[measured] HfO2 (monoclinic, 99.1% purity, 0.8% ZrO2, along c, 293 to 473 K): linear thermal expansion coefficient = 11.9 10⁻⁶/K
[measured] SiO2 (amorphous, film, dual ion beam sputtered): linear thermal expansion coefficient = 2.1 10⁻⁶/K
[measured] Ga2O3 (β, along a, 300 K): linear thermal expansion coefficient = 1.4 10⁻⁶/K
[measured] La0.98Ba0.02NbO4 (I41/a, tetragonal scheelite-type, average above the monoclinic-tetragonal transition; slightly oxygen-deficient (O4-delta)): linear thermal expansion coefficient = 8.8 10⁻⁶/K
[measured] Mn0.466Cu0.534 (polycrystal, composition converted from 43Mn-57Cu wt%, 273 to 313 K): linear thermal expansion coefficient = 23.6 10⁻⁶/K
[measured] Mo (70 K): linear thermal expansion coefficient = 1.65 10⁻⁶/K
[measured] ZnS (multispectral grade, 473 K): linear thermal expansion coefficient = 7.5 10⁻⁶/K
[measured] Sb (mean over crystal directions, 313 K): linear thermal expansion coefficient = 11.52 10⁻⁶/K
[measured] Be3Al2Si6O18 (beryl, along c, 298 K): linear thermal expansion coefficient = -1.29 10⁻⁶/K
[measured] CaCO3 (aragonite, along c, 298 K): linear thermal expansion coefficient = 33.93 10⁻⁶/K
[measured] Ti4AlN3 (average over a and c axes): linear thermal expansion coefficient = 8.3 10⁻⁶/K
[measured] KBr (300 K): linear thermal expansion coefficient = 38.4 10⁻⁶/K